Values from experiment

[lab-measured] Ti2SC: Young's modulus = 290 GPa
[lab-measured] MoSi2: Young's modulus = 379 GPa
[lab-measured] SiC (nominal value, 300 K): Young's modulus = 400 GPa
[lab-measured] Nb2AlC (ceramic): Young's modulus = 294 GPa